What is the band gap of trinickel aluminide (Ni3Al)? It has none, as it is a metal. YbNiSn is a metal, with no band gap.